Experimental results

As measured, Ca9.64(P5.73B0.27O24)(BO2)0.73 (trigonal) is found to have a unit cell of a = 9.456 Å, c = 6.905 Å.
As measured, Ba2EuSbO6 (Fm-3m) is found to have a unit cell of a = 8.489 Å.
As measured, Cu2Sb (P4/nmm, C38 (Cu2Sb type)) is found to have a unit cell of a = 4.001 Å, c = 6.104 Å.
As measured, LaNi5 (P6/mmm, CaCu5 type) is found to have a unit cell of a = 5.02 Å, c = 3.98 Å.
As measured, YbGaSe3 (Fm-3m, NaCl type) is found to have a unit cell of a = 5.665 Å.
NaVPO4F (I4/mmm) was studied experimentally, and its unit cell equals a = 6.38 Å.
As measured, YbPO4 (I41/amd, xenotime) is found to have a unit cell of a = 6.808 Å, c = 5.964 Å.
As measured, BAsO4 (tetragonal) is found to have a unit cell of a = 4.467 Å, c = 6.79 Å.